WC (α, hexagonal) | measured | unit cell a = 2.906 Å, c = 2.839 Å
Li2CoSiO4 (γ_0, P2_1/n) | measured | unit cell a = 6.274 Å, b = 10.685 Å, c = 5.016 Å
BaZnO2 (hexagonal) | measured | unit cell a = 5.927 Å, c = 6.707 Å
Cu9Al4 (P-43m, Cu5Zn8 type) | measured | unit cell a = 8.685 Å
InSb (F-43m, zincblende) | measured | unit cell a = 6.47 Å
K3AlP3O9N (cubic) | measured | unit cell a = 9.68 Å
CaKPO4 (high-temperature hexagonal or trigonal form, 1273 K) | measured | unit cell c = 7.57 Å
Ag0.93Cu1.07S (form I (cubic), 469 K) | measured | unit cell a = 5.961 Å
Dy (hexagonal) | measured | unit cell a = 3.59 Å, c = 5.65 Å
MgAl7O11.5 (Fd-3m, spinel) | measured | unit cell a = 7.979 Å
CaAl3(PO4)2(OH)5(H2O) (crandallite, natural, Fairfield, Utah) | measured | unit cell a = 7.004 Å, c = 16.2 Å
Li2MnSnS4 (β, monoclinic) | measured | unit cell a = 6.414 Å, b = 6.848 Å, c = 8.008 Å
BaMoO4 (I41/a, H0_4 type) | measured | unit cell a = 5.57 Å, c = 12.79 Å
Ca3Si(OH)6(CO3)(SO4)(H2O)12 (powder, thaumasite, 303 K) | measured | unit cell a = 11.057 Å, c = 10.416 Å
YB6 (polycrystal) | measured | unit cell a = 4.102 Å
Al2LiMn3O9(H2O)3 (powder, lithiophorite, monoclinic, natural, supercell with tripled b) | measured | unit cell b = 8.73 Å
CaS (Fm-3m, rock salt) | measured | unit cell a = 5.697 Å
LaNi5 (P6/mmm, polycrystal, CaCu5 type, phase in as-prepared multiphase La4MgNi19 alloy) | measured | unit cell a = 5.021 Å, c = 3.983 Å
OsTe2 (orthorhombic) | measured | unit cell a = 5.28 Å, b = 6.402 Å, c = 4.048 Å
La2CaB10O19 | measured | unit cell a = 11.056 Å
RuAsSe (arsenopyrite type, 298 K) | measured | unit cell a = 6.089 Å
Ba6Ta2O11 (face-centered cubic) | measured | unit cell a = 8.69 Å
NH4Ce(SO4)2(H2O)4 | measured | unit cell a = 6.676 Å, b = 19.005 Å, c = 8.821 Å
Au | measured | unit cell a = 4.08 Å
AlN (hexagonal) | measured | unit cell a = 3.111 Å, c = 4.978 Å
SiO2 (silica-NCL-1/SSZ-31 polymorph A, porosil framework, may contain organic template) | measured | unit cell a = 14.9 Å, b = 8.4 Å, c = 12.4 Å
AlPO4(H2O)2 (metavariscite, monoclinic, axis setting with a shortest) | measured | unit cell c = 8.45 Å
Ca5(AsO4)3Cl (P63/m, turneaureite) | measured | unit cell a = 9.81 Å, c = 6.868 Å
GaSe (P63/mmc, hexagonal layer structure) | measured | unit cell c = 15.95 Å
LiOH (P4/nmm) | measured | unit cell a = 3.553 Å, c = 4.348 Å
Cu(UO2)2(PO4)2(H2O)12 (torbernite) | measured | unit cell a = 7.06 Å
Ho14W4O33 (hexagonal R) | measured | unit cell a = 9.752 Å, c = 18.796 Å